## CrCl3
Measured results
formation enthalpy: -590 kJ/mol

## BaSO3 (monoclinic, 298.15 K)
Measured results
formation enthalpy: -1182.6 kJ/mol

## Mg12Si4O19(OH)2 (phase B, 298 K)
Measured results
formation enthalpy: -11170 kJ/mol

## RbSCN (298 K)
Measured results
formation enthalpy: -226 kJ/mol

## GdCl3(H2O)6 (298 K)
Measured results
formation enthalpy: -2865 kJ/mol

## ZnS (F-43m, sphalerite, 298.15 K)
Measured results
formation enthalpy: -206.9 kJ/mol

## AlCl3(NH3)6
Measured results
formation enthalpy: -1486 kJ/mol

## TaCl5 (298 K)
Measured results
formation enthalpy: -860.4 kJ/mol

## Cu2O (Pn-3m, cuprite, 298.15 K)
Measured results
formation enthalpy: -170.7 kJ/mol

## Fe2(SO4)3 (orthorhombic, 298 K)
Measured results
formation enthalpy: -2581.5 kJ/mol

## NaAlSi2O6 (dehydrated analcime, 298 K)
Measured results
formation enthalpy: -2990 kJ/mol

## PH4Cl (298.15 K)
Measured results
formation enthalpy: -145.2 kJ/mol

## CeO2 (298 K)
Measured results
formation enthalpy: -1088.7 kJ/mol

## Sr(OH)2 (298 K)
Measured results
formation enthalpy: -959 kJ/mol

## HgS (F-43m, metacinnabar, 298.15 K)
Measured results
formation enthalpy: -46.7 kJ/mol

## CaB2O4 (298 K)
Measured results
formation enthalpy: -2022.1 kJ/mol

## Ca3Al2Si3O12 (Ia-3d, grossular, 298.15 K)
Measured results
formation enthalpy: -6640 kJ/mol

## CaF2
Measured results
formation enthalpy: -1219.6 kJ/mol

## CdO (Fm-3m, B1, 298 K)
Measured results
formation enthalpy: -256 kJ/mol

## Mg2Ca (P63/mmc, C14 Laves)
Measured results
formation enthalpy: -42 kJ/mol

## NaBr
Measured results
formation enthalpy: -363.1 kJ/mol

## H0.18WO3 (298.15 K)
Measured results
formation enthalpy: -847.7 kJ/mol

## FeCl3 (298 K)
Measured results
formation enthalpy: -392 kJ/mol

## CoF2 (298.15 K)
Measured results
formation enthalpy: -671.5 kJ/mol

## (NH4)2S5 (298 K)
Measured results
formation enthalpy: -274 kJ/mol

## HfSi
Measured results
formation enthalpy: -142.26 kJ/mol

## MgSO3(H2O)6 (trigonal, 298 K)
Measured results
formation enthalpy: -2824 kJ/mol

## Fe2SiO4 (γ, 298 K)
Measured results
formation enthalpy: -1471 kJ/mol

## Zn(CN)2 (cubic)
Measured results
formation enthalpy: 90 kJ/mol

## LaSi (298 K)
Measured results
formation enthalpy: -130 kJ/mol

## CuBr (298 K)
Measured results
formation enthalpy: -104.3 kJ/mol

## C (Fd-3m, diamond, 298 K)
Measured results
formation enthalpy: 1.88 kJ/mol